## Y4Al2O9 (YAM, monoclinic)
Measured results
unit cell: a = 7.378 Å, b = 10.466 Å, c = 11.115 Å

## UO (Fm-3m, rock salt, sample also contained U)
Measured results
unit cell: a = 4.91 Å

## CdSe (P63mc, wurtzite, 298 K)
Measured results
unit cell: a = 4.298 Å, c = 7.015 Å

## MoS2 (R3m, 3R-MoS2 type)
Measured results
unit cell: a = 3.166 Å

## FeAl (Pm-3m, CsCl type)
Measured results
unit cell: a = 2.909 Å

## TiAg (tetragonal)
Measured results
unit cell: a = 4.104 Å, c = 4.077 Å

## ZnSe (diamond-like)
Measured results
unit cell: a = 5.653 Å

## CoTiO3 (R-3, ilmenite)
Measured results
unit cell: a = 5.044 Å, c = 13.961 Å

## Am0.5Pa0.5O2 (Fm-3m, fluorite)
Measured results
unit cell: a = 5.458 Å

## BaFe1.6Cr0.4As2 (I4/mmm, powder, ThCr2Si2 type, at about 0.1 GPa, 298 K)
Measured results
unit cell: a = 3.968 Å, c = 13.167 Å

## GaPt3 (P4/mbm, γ2', GaPt3 type)
Measured results
unit cell: a = 5.467 Å, c = 7.892 Å

## AgGaTe2 (I-42d, powder, chalcopyrite, 301 K)
Measured results
unit cell: a = 6.32 Å, c = 11.983 Å

## Li1.5Sb0.5TiO4 (Fd-3m, spinel)
Measured results
unit cell: a = 8.35 Å

## Sr3NaIrO6 (R-3c, K4CdCl6 type)
Measured results
unit cell: a = 9.638 Å, c = 11.585 Å

## I (298 K)
Measured results
unit cell: a = 7.27 Å, b = 9.79 Å, c = 4.79 Å

## Cs2AgBi(NO2)6
Measured results
unit cell: a = 11.21 Å